It takes 1.4 eV to lift an electron across the gap of CuTeCl. Ge₂Sb₂Te₅ is a semiconductor whose gap is 0.5 eV.